Laboratory data

[measured] Cu0.5Mn1.5SnS4 (Fd-3m, spinel): unit cell = a = 10.44 Å
[measured] Cu1.5Zn1.5TeO6 (cubic): unit cell = a = 9.557 Å
[measured] Na7Ca(Al6Si6O24)(S5)Cl (bystrite): unit cell = a = 12.859 Å
[measured] CuSbS2 (298 K): unit cell = a = 6.01 Å, b = 14.46 Å, c = 3.78 Å
[measured] Rb2IrBr6 (Fm-3m, K2PtCl6 type): unit cell = a = 10.42 Å
[measured] Fe3O4: unit cell = a = 8.39 Å
[measured] Be (hexagonal, two atoms per cell, X-ray value from 1930s, angstrom probably kX unit): unit cell = c = 3.577 Å
[measured] UB2 (hexagonal, B-poor): unit cell = a = 3.131 Å, c = 3.986 Å
[measured] HNa10B18O30(OH)5: unit cell = a = 9.326 Å, b = 11.851 Å, c = 6.691 Å
[measured] LuRh4B4 (orthorhombic LuRh4B4 type): unit cell = a = 7.41 Å, b = 22.26 Å, c = 7.44 Å
[measured] InN (P63mc, film, wurtzite, on glass and polycarbonate): unit cell = c = 5.77 Å
[measured] SmBa2Cu3O6.64 (tetragonal, annealed under vacuum at 450 C): unit cell = a = 3.884 Å, c = 11.822 Å